Reported measurements

CrB | measured | density 6.05 g/cm³
InSeI (tetragonal, experimental density, not X-ray) | measured | density 4.69 g/cm³
InP (theoretical density) | measured | density 4.79 g/cm³
ZnS (hexagonal, 293 K) | measured | density 4.1 g/cm³
SiO2 (amorphous, sol-gel silica) | measured | density 2.204 g/cm³
Mg3Si2O5(OH)4 (serpentine) | measured | density 2.55 g/cm³
Cd0.9Zn0.1Te (300 K) | measured | density 5.9 g/cm³
FeAl2(SO4)4(H2O)22 (halotrichite, specific gravity) | measured | density 1.9 g/cm³